Reported measurements

formula & method & work function [eV] \\
\hline
LaB6 ((110) face, effective work function, 1600 K) & experiment & 2.9 \\
Ir (film, metal gate) & experiment & 5.3 \\
Mo ((310) face, relative to emitter average) & experiment & 4.1 \\
Zr (P63/mmc, hcp) & experiment & 4 \\
Te & experiment & 5 \\
W ((510) face) & experiment & 4.4 \\
Cd (polycrystal, flagged as not well substantiated) & experiment & 4.2 \\
W (zero-temperature intercept of linear fit in T) & experiment & 4.5 \\
In (polycrystal) & experiment & 4.2 \\
W ((322) face, 78 K) & experiment & 4.7 \\
HfO2 (film, coating on metal, extrapolated to 0 K from linear high-temperature fit) & experiment & 2.8 \\
W & experiment & 4.5 \\